Reported measurements

Experiment gives GaAs (undoped, semi-insulating, boron 5e17 cm-3, LEC) an electron mobility of 4670 cm²/(V s).
Experiment gives Al (metal, from conductivity times Hall coefficient, Hall) an electron mobility of 13 cm²/(V s).
Experiments find that GaAs (Si-diffused surface layer, compensated, annealed 900 C 20.5 s, sheet density 3.9e13 cm-2, Hall) has an electron mobility of 954 cm²/(V s).
Experiments find that GaN (P63mc, 1e+17 carriers per cm³, wurtzite, 300 K) has an electron mobility of 600 cm²/(V s).
Experiments find that SiC (F-43m, film, 3e+16 carriers per cm³, 3C, n-type, undoped, CVD on Si, Hall) has an electron mobility of 510 cm²/(V s).
Experiment gives (Al0.06Ga0.94)2O3 (C2/m, film, 1.4e+18 carriers per cm³, β, n-type doped, grown by PAMBE at 600 °C) an electron mobility of 77 cm²/(V s).
Experiment gives ZnSe (zincblende, drift, 300 K) an electron mobility of 600 cm²/(V s).
Experiment gives CdO (polycrystal, 1.1e+19 carriers per cm³, cold-pressed, Hall, 300 K) an electron mobility of 180 cm²/(V s).
Experiments find that Te (γ-Se type) has an electron mobility of 1100 cm²/(V s).
Experiment gives Pb0.94Eu0.06Se (film, 1.2e+19 carriers per cm³, n-type, Bi doped, epilayer on BaF2, Hall coefficient at 1 T, Hall, 77.4 K) an electron mobility of 830 cm²/(V s).
Experiments find that InP (boat grown, est. impurities 6e16 cm-3, 77 K) has an electron mobility of 23400 cm²/(V s).
Experiments find that CdSe (P63mc, wurtzite, unintentionally doped) has an electron mobility of 650 cm²/(V s).
Experiments find that InAs (impurity concentration 1e17 per cm3) has an electron mobility of 15000 cm²/(V s).
Experiments find that InAs (film, 3.4 um MOCVD film with surface electron accumulation, 300 K) has an electron mobility of 21000 cm²/(V s).
Experiment gives GaSb (film, 5e+16 carriers per cm³, n-type, MBE and LPE layers, approximate, Hall, 295 K) an electron mobility of 3000 cm²/(V s).
Experiments find that GaAs (low field, intrinsic or lightly doped, 300 K) has an electron mobility of 8500 cm²/(V s).
Experiments find that Si (amorphous, 298 K) has an electron mobility of 1 cm²/(V s).
Experiment gives TiS2 (P-3m1, polycrystal, 1T, (00l)-textured, degenerate n-type, nonstoichiometric, in the basal plane, Hall, 295 K) an electron mobility of 6.8 cm²/(V s).
Experiment gives C (drift, 300 K) an electron mobility of 2000 cm²/(V s).
Experiments find that GaAs (bulk, approximate value, 300 K) has an electron mobility of 8500 cm²/(V s).
Experiments find that GaAs (2.6e+16 carriers per cm³, n-type, not deliberately doped, 298 K) has an electron mobility of 5480 cm²/(V s).
Experiment gives ZnO (film, 1.1e+21 carriers per cm³, Al-doped, dc reactive sputtered at 250 C, Hall) an electron mobility of 30 cm²/(V s).
Experiment gives In0.53Ga0.47As (300 K) an electron mobility of 7000 cm²/(V s).
Experiments find that GaAs (8.9e+15 carriers per cm³, n-type, Sn-doped, melt-grown, Hall, 77 K) has an electron mobility of 7200 cm²/(V s).